Values from experiment

As measured, Ho2Co7B3 (Co 6i1 site, first of two signals, for Co, 4.2 K) is found to have a hyperfine field of 8.86 T.
As measured, Fe2O3 (powder, ε, orthorhombic, Fe4 site, for Fe, 298 K) is found to have a hyperfine field of 26 T.
SrFe12O19 (P63/mmc, powder, M-type hexaferrite, maximum hyperfine field in fitted spectrum, for Fe, 293 K) was studied experimentally, and its hyperfine field equals 51.6 T.
BaCr2Fe10O19 (P63/mmc, magnetoplumbite, 4f1 site, for Fe, 298 K) was studied experimentally, and its hyperfine field equals 47.2 T.
As measured, Fe3Si (DO3, ordered phase, lower-field sextet, for Fe) is found to have a hyperfine field of 20 T.
Nd2Fe11.96Si2.04B (8j2 site, for Fe, 85 K) was studied experimentally, and its hyperfine field equals 31.5 T.
Fe2.91Sn0.09O4 (powder, spinel, octahedral B2 site near Sn, 55 nm particles, for Fe, 300 K) was studied experimentally, and its hyperfine field equals 42.7 T.
As measured, K2FeF5 (low-temperature saturation value, for Fe) is found to have a hyperfine field of 41 T.
FeNi (powder, ordered, minor component in annealed mechanically alloyed Fe60Ni40, for Fe, 298 K) was studied experimentally, and its hyperfine field equals 29 T.
Fe2.25Mn0.75Si (powder, A,C sites, one of five components, for Fe, 4.2 K) was studied experimentally, and its hyperfine field equals 6.2 T.
BaFe12O19 (ceramic, 2a octahedral site, for Fe) was studied experimentally, and its hyperfine field equals 50.79 T.
BaCrFe11O19 (P63/mmc, magnetoplumbite, 12k site, for Fe, 298 K) was studied experimentally, and its hyperfine field equals 40.9 T.
As measured, NpAl2 (for Np, 4.2 K) is found to have a hyperfine field of 315 T.
Fe (for Fe, 0 K) was studied experimentally, and its hyperfine field equals 34.2 T.
As measured, Fe3S4 (thiospinel, tetrahedral Fe3+, for Fe, 298 K) is found to have a hyperfine field of 31.1 T.
As measured, Pr2Fe17 (R-3m, Th2Zn17 type, 18f site, first of two inequivalent sextets, for Fe, 225 K) is found to have a hyperfine field of 22.2 T.
As measured, NpB2C (R-3m, polycrystal, ThB2C type, 6c site, average of three fitted components, for Np, 4 K) is found to have a hyperfine field of 225 T.
As measured, Fe3O4 (powder, magnetite, lower-field sextet, minor phase in natural hematite, for Fe, 298 K) is found to have a hyperfine field of 46.5 T.
Fe3(PO4)O3 (Fe(III)a site, 33.3% area, for Fe, 4.2 K) was studied experimentally, and its hyperfine field equals 44.89 T.
As measured, CeCo12B6 (low-field line, Co in domains, for Co, 4.2 K) is found to have a hyperfine field of 3.69 T.
Nd2Fe11.96Si2.04B (16k2 site, for Fe, 85 K) was studied experimentally, and its hyperfine field equals 26.4 T.
FeS (P63/mmc, NiAs type, large particles, for Fe) was studied experimentally, and its hyperfine field equals 31.5 T.
Gd3Fe28Cr1 (Fe site type 1, for Fe, 4.2 K) was studied experimentally, and its hyperfine field equals 37.2 T.
As measured, TbCo2Fe2B (6i1 site, for Fe, 85 K) is found to have a hyperfine field of 18.48 T.
As measured, FeGe (powder, hexagonal, for Fe, 360 K) is found to have a hyperfine field of 8.7 T.
As measured, Fe2O3 (for Fe, 298 K) is found to have a hyperfine field of 51.5 T.
Li0.4Zn0.2Fe2.4O4 (spinel, A-site, for Fe, 300 K) was studied experimentally, and its hyperfine field equals 49.2 T.
As measured, Dy2Co7B3 (Co 6i1 site, second of two signals, for Co, 4.2 K) is found to have a hyperfine field of 4.97 T.
Fe65Al35 (Pm-3m, B2, mean of distribution, no external field, for Fe) was studied experimentally, and its hyperfine field equals 14 T.
Fe3O4 (Fd-3m, magnetite, tetrahedral Fe site, for Fe, 295 K) was studied experimentally, and its hyperfine field equals 49.1 T.
As measured, Mn0.5Mg0.75Fe1.75O4 (polycrystal, single unresolved sextet; approximate composition, for Fe, 77 K) is found to have a hyperfine field of 51 T.
As measured, Fe (dilute 161Dy impurity implanted in iron, site of about 55% of Dy nuclei, for Dy, 298 K) is found to have a hyperfine field of 450 T.